The band gap is 1.72 eV for AgSbS2, 1.6 eV for Ag5SbS4, 1.69 eV for AgIO4 and 0 eV for AgMo6S8.